{"formula": "ZnO (film, 2.3e+20 carriers per cm³, Al-doped, sputtered at room temperature, annealed 400 C, Hall)", "source": "measured", "electron mobility [cm²/(V s)]": 0.91}
{"formula": "SnO2 (film, 4.2e+15 carriers per cm³, 2.5% Mg-doped, n-type, 50 nm film, Hall)", "source": "measured", "electron mobility [cm²/(V s)]": 20.35}
{"formula": "Fe0.58Cu0.42Cr2S4 (Fd-3m, 2.3e+20 carriers per cm³, spinel, Hall, 78 K)", "source": "measured", "electron mobility [cm²/(V s)]": 4.2}
{"formula": "Si (Fd-3m, diamond, pure, 300 K)", "source": "measured", "electron mobility [cm²/(V s)]": 1350}
{"formula": "HgS", "source": "measured", "electron mobility [cm²/(V s)]": 150}
{"formula": "Sn (gray tin)", "source": "measured", "electron mobility [cm²/(V s)]": 2000}
{"formula": "Ga2O3 (film, 2.9e+16 carriers per cm³, β, unintentionally doped, MOCVD homoepitaxial layer on (010), Hall, 298 K)", "source": "measured", "electron mobility [cm²/(V s)]": 150}
{"formula": "In2O3 (film, doped with 2 wt% Ti, sputtered on quartz, vacuum annealed at 520 C)", "source": "measured", "electron mobility [cm²/(V s)]": 48.6}
{"formula": "GaAs (film, highest reported, LP-MOCVD grown, 40 K)", "source": "measured", "electron mobility [cm²/(V s)]": 335000}
{"formula": "GaSb (F-43m, zincblende, intrinsic, 300 K)", "source": "measured", "electron mobility [cm²/(V s)]": 5000}
{"formula": "CdS (film, evaporated polycrystalline film, substrate 100 C, resistivity 24 ohm cm, thermally activated mobility, Hall, 300 K)", "source": "measured", "electron mobility [cm²/(V s)]": 4.4}
{"formula": "SiC (P63mc, 6H, doping 1e16 cm-3, along c, 298 K)", "source": "measured", "electron mobility [cm²/(V s)]": 97}